Laboratory data

formula & method & heat capacity [J/(mol K)] \\
\hline
Ga (298 K) & experiment & 26.57 \\
C (diamond, type IIa, 300 K) & experiment & 6.25 \\
Fe2O3 (hematite) & experiment & 112.4 \\
Mg (mean over 0 to 100 C, 273 to 373 K) & experiment & 25 \\
Dy (α, 298 K) & experiment & 28.16 \\
GaAs (zincblende, 298 K) & experiment & 50.2 \\
MnCl2 (298.15 K) & experiment & 73.01 \\
Hg2SO4 (298 K) & experiment & 131.96 \\
SnCl2 (298.15 K) & experiment & 78.05 \\
CaCO3 (polymorph not named, listed separately from calcite, 298 K) & experiment & 81.25 \\
H3BO3 (P-1, sassolite, 298 K) & experiment & 81.38 \\
Mg2SiO4 (Fd-3m, γ (spinel), from fit to measured heat capacities, 298 K) & experiment & 106.6 \\